{"formula": "Sr(IO3)2 (triclinic)", "source": "experimental", "formation enthalpy [kJ/mol]": -1060}
{"formula": "KCl (298 K)", "source": "experimental", "formation enthalpy [kJ/mol]": -435}
{"formula": "CdSe (α, third law evaluation, 298.15 K)", "source": "experimental", "formation enthalpy [kJ/mol]": -142.3}
{"formula": "CsI3 (orthorhombic)", "source": "experimental", "formation enthalpy [kJ/mol]": -361}
{"formula": "Cr2N (298.15 K)", "source": "experimental", "formation enthalpy [kJ/mol]": -131.8}
{"formula": "SrO", "source": "experimental", "formation enthalpy [kJ/mol]": -591.1}
{"formula": "Li2SiO3 (orthorhombic, 298 K)", "source": "experimental", "formation enthalpy [kJ/mol]": -1648.5}
{"formula": "Cu(NO3)2(H2O)2.5", "source": "experimental", "formation enthalpy [kJ/mol]": -1080}
{"formula": "GaS (298 K)", "source": "experimental", "formation enthalpy [kJ/mol]": -209.3}
{"formula": "Na2S (298 K)", "source": "experimental", "formation enthalpy [kJ/mol]": -386.6}
{"formula": "MnCl2 (scacchite, 298.15 K)", "source": "experimental", "formation enthalpy [kJ/mol]": -481.3}
{"formula": "PbBr2 (298 K)", "source": "experimental", "formation enthalpy [kJ/mol]": -278.7}